Measured properties

## Fe2SiO4 (Pnma, fayalite, approximate value, synthetic crystal)
Lab-measured results
Néel temperature: 65 K

## Ce (dhcp)
Lab-measured results
Néel temperature: 14 K

## HoMnO3 (P63cm, hexagonal)
Lab-measured results
Néel temperature: 75 K

## NdBa2Cu3O6.1 (second, lower transition where Cu(1) chain sites also order)
Lab-measured results
Néel temperature: 80 K

## Nd0.5Sr0.5MnO3 (approximate; transition from ferromagnetic metal to charge-ordered CE-type antiferromagnet)
Lab-measured results
Néel temperature: 150 K

## Cr0.9992Fe0.0008
Lab-measured results
Néel temperature: 310 K

## CeIn3 (Pm-3m, AuCu3 type, approximate)
Lab-measured results
Néel temperature: 10 K

## Sr2FeWO6 (double perovskite)
Lab-measured results
Néel temperature: 39 K

## DyCr4Al8
Lab-measured results
Néel temperature: 16 K

## CoSSe (approximate)
Lab-measured results
Néel temperature: 73 K

## Sc2Cu2O5 (Pna21, powder, magnetic ordering temperature, type of order not stated; 1% Er probe added)
Lab-measured results
Néel temperature: 16 K

## ErNi2B2C (I4/mmm, LuNi2B2C type)
Lab-measured results
Néel temperature: 6.8 K